The band gap is 1.43 eV for Ba4SiSb2Se11, 0.35 eV for CrSi2, 0 eV for LaRu3Si2, 2.1 eV for Tl2SiSe3, 3.61 eV for SrCdSiS4 and 0 eV for La5Si3.